## Si
Measured results
Debye temperature: 635 K

## InSb (F-43m, zinc blende, average value)
Measured results
Debye temperature: 206 K